Measured properties

Measurements on HgTe (F-43m, zinc blende, Hall, 300 K) yield an electron mobility of 30000 cm²/(V s).
By experiment, one obtains for GaN (pure material, 300 K) an electron mobility of 1400 cm²/(V s).
By experiment, one obtains for C (monolayer, graphene, 298 K) an electron mobility of 15000 cm²/(V s).
By experiment, one obtains for Bi2Te3 (polycrystal, 4e+19 carriers per cm³, n-type, 47.8 wt% Te, 293 K) an electron mobility of 176 cm²/(V s).
By experiment, one obtains for Al0.1Ga0.9N (film, 2e+18 carriers per cm³, Si-doped n-type, derived from resistivity and carrier concentration) an electron mobility of 180 cm²/(V s).
By experiment, one obtains for ZnO (film, 3.9e+20 carriers per cm³, undoped, ALD film grown with UV irradiation) an electron mobility of 20 cm²/(V s).
Measurements on GaSe (hexagonal, Bridgman-grown, along c) yield an electron mobility of 60 cm²/(V s).
By experiment, one obtains for PbTe (300 K) an electron mobility of 1620 cm²/(V s).
By experiment, one obtains for C (film, graphene, n-type, sublimation grown on Si-face 4H-SiC, sheet density 4.5e12 cm-2, in the basal plane, Hall, 298 K) an electron mobility of 256 cm²/(V s).
Measurements on GaN (P63mc, wurtzite, bulk) yield an electron mobility of 1250 cm²/(V s).
Measurements on Si (P-implanted layer, P concentration 1e20 cm-3, approximate, drift) yield an electron mobility of 90 cm²/(V s).
By experiment, one obtains for SiC (3C, 300 K) an electron mobility of 900 cm²/(V s).
By experiment, one obtains for ZnO (film, 1.4e+18 carriers per cm³, n-type, grown at 0.1 mTorr oxygen on sapphire, Hall, 80 K) an electron mobility of 24 cm²/(V s).
Measurements on EuS (Fm-3m, doped, 0.5 to 1e19 electrons per cm3) yield an electron mobility of 30 cm²/(V s).
By experiment, one obtains for GaAs (film, 2.3e+14 carriers per cm³, LPE layer, 24 um thick, Hall, 300 K) an electron mobility of 8690 cm²/(V s).
By experiment, one obtains for Ga2O3 (C2/m, film, β, Si-doped, MOCVD homoepitaxial (010) film, Hall, 298 K) an electron mobility of 184 cm²/(V s).
Measurements on ZnSb (lightly doped, 300 K) yield an electron mobility of 10 cm²/(V s).
By experiment, one obtains for Al0.24Ga0.76As (film, 1.3e+16 carriers per cm³, not intentionally doped, MOVPE with N2 carrier gas, Hall, 300 K) an electron mobility of 2260 cm²/(V s).
Measurements on In2O3 (film, 2.9e+19 carriers per cm³, 0.3 at.% Eu-doped, sprayed, annealed 450 C 2 h in nitrogen, Hall) yield an electron mobility of 5.61 cm²/(V s).
Measurements on CdSb (Pbca, orthorhombic) yield an electron mobility of 660 cm²/(V s).
By experiment, one obtains for SiO2 (amorphous, film, approximate value, thermally grown oxide on silicon) an electron mobility of 20 cm²/(V s).
Measurements on GaAs (n-type, doped, 295 K) yield an electron mobility of 8500 cm²/(V s).
By experiment, one obtains for As2Te3 (lightly doped, 300 K) an electron mobility of 170 cm²/(V s).
Measurements on GaAs (lightly doped, 298 K) yield an electron mobility of 8000 cm²/(V s).
Measurements on GaAs (doping 1e15 cm-3, drift, 300 K) yield an electron mobility of 8000 cm²/(V s).
Measurements on SiC (4H, Hall, 600 K) yield an electron mobility of 90 cm²/(V s).
By experiment, one obtains for Fe3O4 (approximate value, Hall, 300 K) an electron mobility of 0.2 cm²/(V s).
By experiment, one obtains for Cd2GeO4 (film, 1e+20 carriers per cm³, degenerate n-type) an electron mobility of 9.2 cm²/(V s).
Measurements on InAs (purest material available, drift, 300 K) yield an electron mobility of 33000 cm²/(V s).
Measurements on Si (light doping, 1e14 cm-3, 298 K) yield an electron mobility of 1420 cm²/(V s).
By experiment, one obtains for GaN (5.2e+18 carriers per cm³, hexagonal, n-type, Hall) an electron mobility of 170 cm²/(V s).
Measurements on GaP (film, 1.2e+16 carriers per cm³, n-type, LPE layer grown with excess Ga2O3 (O-doped), Hall, 300 K) yield an electron mobility of 91 cm²/(V s).